Al0.67Cu0.33 (θ, 298 K) by measurement -> formation enthalpy -13.4 kJ/mol
Al2Si2O5(OH)4 (halloysite, 298 K) by measurement -> formation enthalpy -4079.8 kJ/mol